Values from experiment

formula, source, unit cell
NdTiO3 (orthorhombic), lab-measured, "a = 5.487 Å, b = 5.707 Å, c = 7.765 Å"
Se (300 K), lab-measured, a = 4.364 Å
XeO3 (solid), lab-measured, "a = 6.163 Å, b = 8.115 Å, c = 5.234 Å"
La5Ti5O17, lab-measured, "a = 7.858 Å, b = 5.528 Å, c = 31.449 Å"
"CaWO4 (I41/a, scheelite)", lab-measured, "a = 5.25 Å, c = 11.39 Å"
"Al4Ge2Fe (powder, tetragonal, mechanically alloyed)", lab-measured, "a = 6.417 Å, c = 9.521 Å"
Y6MnGe2S14 (hexagonal), lab-measured, a = 9.81 Å
Ca3.2Fe15.5Al1.3O28 (SFCA-I), lab-measured, "a = 10.431 Å, b = 11.839 Å, c = 10.61 Å"
NaZn13 (cubic), lab-measured, a = 12.295 Å
Al0.50Y3(Si0.50Al0.50)S7 (hexagonal), lab-measured, "a = 9.621 Å, c = 5.939 Å"
RbTiOPO4, lab-measured, c = 10.563 Å
"Ti3AlC2 (powder, MAX phase)", lab-measured, c = 18.6 Å
Fe4Nb4Si7 (Zr4Co4Ge7 type), lab-measured, "a = 12.652 Å, c = 4.981 Å"
Mg2Nd7Si6O23(OH)3 (R3c), lab-measured, "a = 10.64 Å, c = 37.63 Å"
"NbN (P63/mmc, δ', anti-NiAs type, 298 K)", lab-measured, "a = 2.968 Å, c = 5.549 Å"
"Pb5Sb4S11 (boulangerite, monoclinic cell)", lab-measured, "a = 21.61 Å, b = 23.54 Å, c = 8.08 Å"
"SiC (P63mc, wurtzite, listed c/a implies six-layer (6H) cell)", lab-measured, a = 3.08 Å
"Ni2P (P-62m, powder, Fe2P type)", lab-measured, a = 5.86 Å
"Fe3Pt (Pm-3m, L1_2)", lab-measured, a = 3.75 Å
ScSi (TlI type), lab-measured, "a = 3.988 Å, b = 9.882 Å, c = 3.659 Å"
"V4O9 (orthorhombic, Pnma (or Pn2_1a))", lab-measured, "a = 17.926 Å, b = 3.631 Å, c = 9.396 Å"
TbNiSi2 (CeNiSi2 type), lab-measured, "a = 3.982 Å, b = 16.03 Å, c = 3.952 Å"
BN (r-BN), lab-measured, "a = 2.504 Å, c = 10.01 Å"
"V0.85Al0.15 (bcc, 298 K)", lab-measured, a = 3.044 Å